- TbFe10V2: Curie temperature (measured) 570 K
- La0.7Ca0.24Sr0.06MnO3: Curie temperature (measured) 275 K
- Zr0.9Ti0.1Zn2 (approximate): Curie temperature (measured) 65 K
- Gd0.9Y0.1: Curie temperature (measured) 281 K